Ag8SiSe6 by measurement -> melting point 930 °C
NaCl by measurement -> melting point 792 °C
MnCrF5 (incongruent (peritectic)) by measurement -> melting point 885 °C
InCl3 (under pressure) by measurement -> melting point 585 °C
HgCl2 by measurement -> melting point 278 °C
ThO2 (face-centred cubic) by measurement -> melting point 3390 °C
BaBi2B4O10 (congruent) by measurement -> melting point 730 °C
YbAs2Se4 (incongruent) by measurement -> melting point 730 °C
MnAs by measurement -> melting point 936 °C
I2 by measurement -> melting point 115 °C
InTe (tetragonal) by measurement -> melting point 692 °C
CdP4 (incongruent, approximate) by measurement -> melting point 755 °C
FeAs2 by measurement -> melting point 990 °C
SnO by measurement -> melting point 1040 °C
La2O3 by measurement -> melting point 2320 °C
Mg2SiO4 (Pnma, forsterite, lightly Cr4+-doped) by measurement -> melting point 1890 °C